Reported measurements

In the laboratory, BaFe12O19 (P63/mmc, magnetoplumbite, uniaxial, c-axis easy, 298 K) shows a magnetic anisotropy constant of 0.33 MJ/m³.
In the laboratory, Fe0.50Co0.10Ni0.40 (Fm-3m, fcc, K1; alloy percentages not stated as at.% or wt.%, 671 K) shows a magnetic anisotropy constant of 0.00074 MJ/m³.